Experiments find that CuI (298 K) has a standard entropy of 97 J/(mol K). Experiment gives EuF3 (orthorhombic, 298 K) a standard entropy of 109 J/(mol K). Experiments find that MgAl2O4 (spinel, 298 K) has a standard entropy of 89 J/(mol K). Experiments find that TlF (Pma2, orthorhombic, 298 K) has a standard entropy of 96 J/(mol K). Experiments find that ScI3 (298.15 K) has a standard entropy of 188 J/(mol K). Experiment gives ZnO (298 K) a standard entropy of 44 J/(mol K). Experiment gives Fe0.947O (wüstite, 298 K) a standard entropy of 58 J/(mol K). Experiments find that Ag2O has a standard entropy of 121 J/(mol K). Experiment gives Zn2SiO4 (trigonal) a standard entropy of 131 J/(mol K). Experiments find that Bi2O3 (P21/c, α, 298 K) has a standard entropy of 152 J/(mol K). Experiment gives Li2BeF4 a standard entropy of 131 J/(mol K). Experiment gives FeSe0.96 (tetragonal, 298 K) a standard entropy of 69 J/(mol K). Experiments find that Na2H2P2O7 (298 K) has a standard entropy of 220 J/(mol K). Experiment gives AlPO4 (berlinite, 298 K) a standard entropy of 91 J/(mol K). Experiment gives Ag2FeSnS4 (298 K) a standard entropy of 273 J/(mol K). Experiments find that TiB2 (P6/mmm, AlB2 type, 298 K) has a standard entropy of 28 J/(mol K).